[experimental] VC (load 50 g): microindentation hardness = 2094 kgf/mm²
[experimental] KBr (bulk value, large indentation depth): microindentation hardness = 9 kgf/mm²